Fe2(SO4)2O(H2O)7 (P-1, amarantite, measured specific gravity) | measured | density 2.2 g/cm³
AcOBr (P4/nmm, PbFCl type, X-ray density from lattice constants) | measured | density 7.89 g/cm³
Cu2ZnSnS4 (tetragonal, calculated from X-ray cell) | measured | density 4.55 g/cm³
KAlSi3O8 (adularia) | measured | density 2.5 g/cm³
NbCl5 (given as specific gravity) | measured | density 2.75 g/cm³
Fe (1123 K) | measured | density 7.65 g/cm³
Li (298 K) | measured | density 0.532 g/cm³
Pb3Sb8S15 (fueloeppite) | measured | density 5.23 g/cm³
S (near STP) | measured | density 2.067 g/cm³
Cu2ZnGeSe4 (tetragonal) | measured | density 5.54 g/cm³
Al2O3 (ceramic, dense) | measured | density 4 g/cm³
ZrB2 | measured | density 6.1 g/cm³